Experimental results

formula	unit cell (lab-measured)
Ge0.5Na0.5Sb0.5Te1.5 (cubic, metastable, quenched)	a = 6.176 Å
Au4Al (beta-Mn type (A13))	a = 6.9 Å
SmNiO3 (film, perovskite, pseudocubic, out-of-plane, compressively strained epitaxial film on LaAlO3)	a = 3.821 Å
NaNbO3 (film, epitaxial on (100) SrTiO3, pseudocubic cell)	a = 3.904 Å
V0.5Ti0.4Mo0.1 (β, bcc)	a = 3.138 Å
Nd(OH)3 (P63/m, Y(OH)3 type)	a = 6.42 Å, c = 3.74 Å
Sm0.10Sr0.90TiO3 (Pm-3m, ceramic, cubic perovskite, sintered in air, nominal composition, oxygen content not determined, 298 K)	a = 3.907 Å
Li1.02Mn0.50Ni0.48O2 (R-3m, powder, layered R-3m, regular cooled in 2% O2)	a = 2.889 Å, c = 14.296 Å
Cs2Sn4Se9(H2O) (orthorhombic)	a = 13.514 Å, b = 12.54 Å, c = 12.679 Å
Nb2O5 (R, 298 K)	a = 12.79 Å, b = 3.826 Å, c = 3.983 Å
YCu2Ge2 (CeAl2Ga2 type)	a = 4.035 Å, c = 10.303 Å
Rh2Y (Fd-3m, C15 Cu2Mg type)	a = 7.459 Å
(Tl0.5Pb0.5)Sr2CuO5 (P4/mmm, powder, tetragonal 1201)	a = 3.74 Å, c = 9.01 Å
TlPF6 (Pa-3, KPF6 type, cubic)	a = 7.94 Å
Co(OH)1.2(SO4)0.4 (P-3m1, C6 type, subcell, few superstructure lines)	a = 3.13 Å, c = 7 Å
Fe(OH)2 (P-3m1, CdI2 type (C6))	a = 3.25 Å